Values from experiment

NaBF4 (ferruccite) was studied experimentally, and its density equals 2.5 g/cm³.
As measured, TiN (fcc) is found to have a density of 5.43 g/cm³.
ZrO2 (monoclinic) was studied experimentally, and its density equals 5.74 g/cm³.
As measured, TiO (298 K) is found to have a density of 4.95 g/cm³.
As measured, CaPdF4 (I4/mcm, KBrF4 type) is found to have a density of 4.58 g/cm³.
As measured, CuAlSiSe4 (tetragonal) is found to have a density of 4.23 g/cm³.
MnO2 (pyrolusite, β) was studied experimentally, and its density equals 5.06 g/cm³.
As measured, SmS (Fm-3m, powder, NaCl type, 301 K) is found to have a density of 5.717 g/cm³.
B(OH)3 was studied experimentally, and its density equals 1.5 g/cm³.
As measured, As (crystalline form, 287 K) is found to have a density of 5.727 g/cm³.
As measured, PbTiO3 (macedonite, tetragonal perovskite) is found to have a density of 7.82 g/cm³.
As measured, UO2 (Fm-3m) is found to have a density of 10.8 g/cm³.